Measured properties

BaMn0.7Cu0.3O3 (Cu 2p3/2, deconvoluted Cu(II) strong-interaction component, nominal composition, for Cu) by measurement -> core-level binding energy 933.1 eV
MnPS3 (2p3/2, C 1s at 285.0 eV, for Mn) by measurement -> core-level binding energy 641.9 eV
Cu (Cu 2p3/2, calibration reference value, for Cu) by measurement -> core-level binding energy 932.5 eV
Li2Mo0.90Co0.10O3 (R-3m, powder, α-NaFeO2 type, 3d5/2, Mo4+ component, for Mo) by measurement -> core-level binding energy 230.1 eV